In the laboratory, Er (4d5/2, multiplet-split, for Er) shows a core-level binding energy of 167.6 eV.
In the laboratory, Ta2O5 (film, 4f7/2, ALD film, C 1s at 285 eV, for Ta) shows a core-level binding energy of 26 eV.
In the laboratory, FeCl2 (2p3/2, for Fe) shows a core-level binding energy of 709.8 eV.
According to lab measurements, Sb (polycrystal, 4d5/2, relative to Fermi level, for Sb) has a core-level binding energy of 32.1 eV.